composition & method & quadrupole splitting [mm/s] \\
\hline
YBa2Cu2.955Fe0.045O7 (orthorhombic, site B, oxygen content nominally 7, for Fe) & experiment & 0.41 \\